Reported measurements

composition	defect level below the conduction band (measured) [meV]
SiC (P63mc, 6H, donor, shallowest level, for N)	81
Al0.81Ga0.19N (donor, activation energy, for Si)	30
Si (donor, neutral, ground state, for P)	45.31
Ga2O3 (C2/m, film, β, donor, Ge concentration 6.5e16 cm-3, for Ge)	28
Ge (D- state, binding of second electron to neutral donor, for Sb, 1 K)	0.95
GaN (film, donor, Si-implanted, for Si)	29
Hg0.69Cd0.31Te (deep donor, from fit to impurity absorption, for Fe, 300 K)	80
Si (donor, valley-orbit split 1s(E) state, not ground state, for As)	31.2